composition, source, heat capacity [J/(mol K)]
"Pu (mean over 0-100 C, 273 to 373 K)", experimental, 34
"Fe0.8786Si0.1214 (6.5 wt% Si silicon steel, 304 K)", experimental, 28
"Zn (commercial purity, 298 K)", experimental, 26
CdTe (F-43m), experimental, 50